composition	activation energy of diffusion (experimental) [kcal/mol]
Zr (polycrystal, β, for P, 1223 to 1473 K)	33.3
Ti0.85Fe0.15 (for Nb, 1173 to 1373 K)	56
Fe (polycrystal, γ, for U, 1223 to 1348 K)	31.8
Nb (for C)	35
Zr0.86Al0.14 (β, chemical interdiffusion, Zr-Zr2Al3 diffusion couple, for Al)	46
Ni0.8Cr0.2 (for Cr)	58
Fe (Im-3m, bcc, interstitial diffusion, for N)	18.3
Zr (P63/mmc, α, for H)	11.4
Zr (chemical diffusion, for Li, 1048 to 1123 K)	33.7
ZnS (middle temperature branch, for Zn, 1223 to 1303 K)	75
Sn (for Hg, along c, 447 to 499 K)	25.3
Fe (α, chemical diffusion, 1.9-3.6 at.% Mo, for Mo, 1203 to 1533 K)	57.7
Tl (P63/mmc, hcp, for Tl, along c)	22.9
AlFe (polycrystal, for Al, 823 to 903 K)	25.1
V (for N)	35.1
Co0.49Ni0.51 (polycrystal, paramagnetic region, for Co)	60.2